Reported measurements

Task: give the experimental result for KOH (Fm-3m, rock-salt).
Answer: unit cell a = 5.78 Å

Q: What unit cell has been measured for Mo31Co18Cr51 (R-3, R)?
A: a = 10.903 Å, c = 19.342 Å.

Task: give the experimental result for Ge(SeO3)2 (α, monoclinic).
Answer: unit cell a = 5.058 Å, b = 6.781 Å, c = 7.292 Å

Q: What unit cell has been measured for PrVO3 (perovskite, cubic or pseudocubic cell)?
A: a = 3.89 Å.

Task: give the experimental result for Ti8S9 (R-3m).
Answer: unit cell c = 26.46 Å

Task: give the experimental result for MnSb (NiAs type).
Answer: unit cell a = 4.128 Å, c = 5.796 Å

Q: What unit cell has been measured for Gd2Co7B3 (P6/mmm, 298 K)?
A: a = 5.067 Å.

Task: give the experimental result for CoGe1.5S1.5 (cubic).
Answer: unit cell a = 8.017 Å

Q: What unit cell has been measured for LiAlSiO4 (β-eucryptite, heat treated, 650 C)?
A: a = 10.509 Å, c = 11.147 Å.

Q: What unit cell has been measured for N2H6F2 (R-3m)?
A: a = 4.44 Å, c = 14.39 Å.

Q: What unit cell has been measured for CdGeP2 (I-42d, chalcopyrite, quoted for Mn-doped material)?
A: a = 5.741 Å, c = 10.775 Å.

Task: give the experimental result for TlAlF4 (H0_8 type).
Answer: unit cell a = 3.62 Å, c = 6.38 Å

Task: give the experimental result for Fe0.50Mn0.45Al0.05 (Fm-3m, powder, fcc, disordered alloy, nearly constant across series).
Answer: unit cell a = 3.63 Å

Task: give the experimental result for Mg12Nd (bct, beta precipitate in Mg-Nd alloy).
Answer: unit cell a = 10.3 Å, c = 5.93 Å

Task: give the experimental result for SmAu0.5Ga3.5 (I4/mmm, BaAl4 type).
Answer: unit cell a = 4.28 Å, c = 10.009 Å

Q: What unit cell has been measured for BaFe12O19 (P63/mmc, polycrystal, M-type hexaferrite (magnetoplumbite))?
A: a = 5.869 Å, c = 23.198 Å.

Q: What unit cell has been measured for FeAsS (arsenopyrite, natural crystal, slightly As-rich)?
A: c = 5.759 Å.

Q: What unit cell has been measured for La2CuO4 (powder, orthorhombic, heat-treated 950 C, oxygen-deficient, 10 K)?
A: a = 5.333 Å.

Q: What unit cell has been measured for NH4H2AsO4 (KDP type, 298 K)?
A: a = 7.7 Å, c = 7.716 Å.

Q: What unit cell has been measured for OsB1.1 (hexagonal)?
A: a = 2.876 Å, c = 2.871 Å.

Task: give the experimental result for SrLaGaO4 (I4/mmm, K2NiF4 type).
Answer: unit cell a = 3.84 Å, c = 12.71 Å

Q: What unit cell has been measured for Cr3GaN (cubic)?
A: a = 3.868 Å.

Task: give the experimental result for ZnIn2S4 (polytype III_b).
Answer: unit cell c = 37.02 Å

Task: give the experimental result for Mg0.5Fe0.5Ti2O5 (pseudobrookite).
Answer: unit cell a = 9.776 Å, b = 10.021 Å, c = 3.748 Å

Task: give the experimental result for Ni5Si8O21(H2O)8 (hexagonal).
Answer: unit cell a = 5.34 Å, c = 7.26 Å

Q: What unit cell has been measured for RuSbS (arsenopyrite type, 298 K)?
A: a = 6.18 Å.

Task: give the experimental result for Al2GeO5 (mullite type).
Answer: unit cell a = 7.63 Å, b = 7.779 Å, c = 2.929 Å

Q: What unit cell has been measured for Ba1.13Mo8O16 (triclinic cell)?
A: a = 7.311 Å, b = 7.453 Å, c = 5.726 Å.

Q: What unit cell has been measured for Rb2CdGe3S8 (orthorhombic)?
A: a = 7.346 Å, b = 12.223 Å, c = 16.916 Å.

Q: What unit cell has been measured for DyTaO4 (M (monoclinic))?
A: a = 5.35 Å, b = 10.97 Å, c = 5.06 Å.

Task: give the experimental result for V2C (hexagonal).
Answer: unit cell a = 2.861 Å, c = 4.529 Å

Task: give the experimental result for Sm2Si3O3N4 (P-421m).
Answer: unit cell a = 7.69 Å, c = 4.99 Å